{"formula": "GaAs (direct gap E0, linear term of quadratic fit)", "source": "experimental", "pressure slope of the gap [meV/GPa]": 108}
{"formula": "AlSb (F-43m, (100) minimum)", "source": "experimental", "pressure slope of the gap [meV/GPa]": -16}
{"formula": "GaP (amorphous, film, optical (Tauc) gap, hydrostatic, annealed, 298 K)", "source": "experimental", "pressure slope of the gap [meV/GPa]": 2}
{"formula": "EuO (Fm-3m, rock salt, 4f-5d gap, optical absorption)", "source": "experimental", "pressure slope of the gap [meV/GPa]": -44}
{"formula": "GaN (P63mc, wurtzite)", "source": "experimental", "pressure slope of the gap [meV/GPa]": 44}
{"formula": "Al0.5Ga0.5N", "source": "experimental", "pressure slope of the gap [meV/GPa]": 40}
{"formula": "As2Se3 (amorphous, film, absorption edge shift at 1.98 eV photon energy, optical absorption edge, 274 K)", "source": "experimental", "pressure slope of the gap [meV/GPa]": -76}
{"formula": "GaAs (amorphous, film, optical (Tauc) gap, hydrostatic, annealed, 298 K)", "source": "experimental", "pressure slope of the gap [meV/GPa]": 7}
{"formula": "GaN (approximate value)", "source": "experimental", "pressure slope of the gap [meV/GPa]": 40}
{"formula": "Si (Fd-3m, diamond)", "source": "experimental", "pressure slope of the gap [meV/GPa]": -15}
{"formula": "GaN (P63mc, wurtzite, shift of A free exciton line, average of several hydrostatic measurements)", "source": "experimental", "pressure slope of the gap [meV/GPa]": 42}
{"formula": "YbS (Fm-3m, optical absorption)", "source": "experimental", "pressure slope of the gap [meV/GPa]": -65}